PbO (massicot, 298 K) | lab-measured | standard entropy 68.7 J/(mol K)
Ca(BO2)2 (Pbcn, 298 K) | lab-measured | standard entropy 104.9 J/(mol K)
Ca4Al2(CO3)(OH)12(H2O)5 (AFm, 298 K) | lab-measured | standard entropy 657 J/(mol K)
AgIO3 | lab-measured | standard entropy 149.37 J/(mol K)